Measured properties

composition & method & formation enthalpy [kJ/mol] \\
\hline
Mg2Al4Si5O18(H2O) (hydrous cordierite, 298 K) & experiment & -9430 \\
UO2SeO4 (298.15 K) & experiment & -1539.3 \\
ZrN (Fm-3m, NaCl type, 298 K) & experiment & -364.9 \\
EuO (Fm-3m, rock-salt, 298 K) & experiment & -587.4 \\
KNO3 (rhomb, 298 K) & experiment & -494.5 \\
TaSi2 (hexagonal) & experiment & -119.2 \\
ZnO (hexagonal, 293 K) & experiment & -348 \\
La(NO3)3 & experiment & -1254 \\